| formula | density [g/cm³], experimental |
|---|---|
| MnF2 (P42/mnm, rutile, X-ray density from lattice constants) | 3.97 |
| Pd9Si2 (Pnma, orthorhombic) | 10.65 |